Values from experiment

Q: What formation enthalpy has been measured for K2WCl6 (298 K)?
A: -1359 kJ/mol.

Q: What formation enthalpy has been measured for Zn3N2 (Ia-3, cubic D5_3 type, 298 K)?
A: -22.2 kJ/mol.